Laboratory data

| composition | magnetic order, experimental |
|---|---|
| TbMnO3 (orthorhombic GdFeO3-type, noncollinear spiral Mn order) | antiferromagnetic |
| K3Fe(CN)6 (P21/c) | antiferromagnetic |
| CrAs (F-43m, film, zincblende, ultrathin film, up to 5 unit cells) | ferromagnetic |
| ZrZn2 (weak itinerant ferromagnet) | ferromagnetic |
| Ho(OH)3 | ferromagnetic |
| Ni3Co (fcc) | ferromagnetic |
| Cu2FeGeS4 (I-42m, briartite (stannite type)) | antiferromagnetic |
| Bi0.6Pb0.4Fe0.3Cr0.3Ti0.4O3 (rhombohedral perovskite) | ferrimagnetic |
| Fe1.86Al1.14O4 (Fd-3m, spinel, Néel P-type) | ferrimagnetic |
| Gd2Fe3Si5 (Gd moments) | antiferromagnetic |
| MnWO4 (commensurate AF1 ground state, below T3) | antiferromagnetic |
| Dy (moments along a axis) | ferromagnetic |
| Y2Fe14B | ferromagnetic |
| UOTe (P4/nmm, PbFCl type) | antiferromagnetic |
| UCu2P2 (hexagonal) | ferromagnetic |
| Cu2MnAl (Heusler, ordered Fe3Al type) | ferromagnetic |
| NdCo7.2Mn4.8 (I4/mmm, ThMn12 type) | ferromagnetic |
| Dy (planar, below helical phase) | ferromagnetic |
| SrEr2O4 (Pnma, CaFe2O4 type, long-range order of one Er site only) | antiferromagnetic |
| Co2FeGe | ferromagnetic |
| La2Fe2S5 (monoclinic distortion, weak ferromagnetism along [100] below 17 K, where cell becomes monoclinic, 4.2 K) | antiferromagnetic |
| Eu (polycrystal, helical or amplitude-modulated spin structure) | antiferromagnetic |
| NiCl2(H2O)6 | antiferromagnetic |
| CeNi0.5Pt0.5 (Cmcm, CrB type) | ferromagnetic |